Measured properties

Task: give the experimental result for Fe2.9Ti0.1O4 (Fd-3m, spinel, K1, 298 K).
Answer: magnetic anisotropy constant -0.025 MJ/m³

Q: What magnetic anisotropy constant has been measured for MnFe2O4 (300 K)?
A: -0.003 MJ/m³.

Task: give the experimental result for Co (hexagonal, 298 K).
Answer: magnetic anisotropy constant 0.41 MJ/m³

Task: give the experimental result for PrMn2Ge2 (K1).
Answer: magnetic anisotropy constant 5.3 MJ/m³

Task: give the experimental result for Mg0.25Fe2.75O4 (K1, 293 K).
Answer: magnetic anisotropy constant -0.0077 MJ/m³

Task: give the experimental result for Fe0.1Co0.1Ni0.8 (K1; composition in %, 473 K).
Answer: magnetic anisotropy constant -0.0002 MJ/m³

Q: What magnetic anisotropy constant has been measured for Ni0.9Fe0.1 (nominal composition, 298 K)?
A: -0.0015 MJ/m³.

Task: give the experimental result for Mn1.01Zn0.21Fe1.78O4 (293 K).
Answer: magnetic anisotropy constant -0.001 MJ/m³